formula, source, bond length [Å]
"Nb3Ir (Pm-3n, A15, for Nb-Nb)", experimental, 2.57
"Mg2SiO4 (Pnma, forsterite, Si-O(2) bond, uncorrected for thermal motion, for Si-O, 1873 K)", experimental, 1.647
"CaCrO4(H2O) (average, for Cr-O)", experimental, 1.644
"MnPSe3 (R-3, for Mn-Se)", experimental, 2.71
"SrCO3 (Pnma, strontianite (aragonite type), average C-O distance in carbonate group, for C-O)", experimental, 1.295
"TbO2 (CaF2 type, for Tb-O)", experimental, 2.26
"(NH4)2BeF4 (Pnma, I, average in BeF4 ion, corrected for thermal vibration, for Be-F, 293 K)", experimental, 1.549
"Ba2NiTeO6 (rhombohedral, shorter set of three bonds in trigonally distorted NiO6, for Ni-O)", experimental, 2.01
"Y3Al5O12 (Ia-3d, garnet, dodecahedral site, shorter of two distances, for Y-O)", experimental, 2.303
"MgSiO3 (R-3, ilmenite-type, mean of six Si-O in SiO6 octahedron, for Si-O)", experimental, 1.799
"Bi2Sr2CaCu2O8 (2212, Bi-O(2) bond, for Bi-O)", experimental, 2.22
"Rb2AgI3 (Pnma, K2AgI3 type, terminal I, for Ag-I)", experimental, 2.834
"TeO2 (β, shortest equatorial bond, for Te-O)", experimental, 1.88
"Sb2Se3 (amorphous, for Sb-Se)", experimental, 2.58
"MnO (Fm-3m, NaCl type, for Mn-O)", experimental, 2.215
"H2O (P63/mmc, Ih, for O-H, 223 to 233 K)", experimental, 1.002